Experimental results

## BiF5 (I4/m, tetragonal)
Measured results
melting point: 154 °C

## PbBi2S4 (incongruent)
Measured results
melting point: 750 °C

## HNO3(H2O)3 (solid, congruent)
Measured results
melting point: -18 °C

## MgTl
Measured results
melting point: 358 °C

## Tl2CO3 (monoclinic)
Measured results
melting point: 272 °C

## Cs2CrO4
Measured results
melting point: 956 °C

## MoOF4
Measured results
melting point: 97.2 °C

## Al2O3 (R-3c, corundum, ruby, 0.05-1 wt% Cr2O3 doped)
Measured results
melting point: 2046 °C

## LaCl3 (hexagonal)
Measured results
melting point: 860 °C

## Ni3P (Ni3P type, incongruent)
Measured results
melting point: 976 °C

## TlI
Measured results
melting point: 439 °C

## Tl2GeSe3 (incongruent)
Measured results
melting point: 441 °C